Tl₂Te₃ is a semiconductor whose band gap is 0.7 eV.

The conduction band of BiTeBr lies approximately 0.62 eV above its valence band.